Reported measurements

- ThB6 (Pm-3m, CaB6 type): density (measured) 7.12 g/cm³
- CuI (marshite): density (measured) 5.59 g/cm³
- Xe (solid): density (measured) 3.39 g/cm³
- BBr3 (hexagonal, calculated from unit cell): density (measured) 3.41 g/cm³
- Ba6(ClO2)2(NO3)10(H2O)12 (F-43c, cubic, 293 K): density (measured) 2.65 g/cm³
- V (Im-3m, bcc): density (measured) 5.98 g/cm³
- Na2LiFeSi6O15 (Cmce, emeleusite, measured specific gravity): density (measured) 2.76 g/cm³
- CO (P63/mmc, β, hcp, 65 K): density (measured) 0.929 g/cm³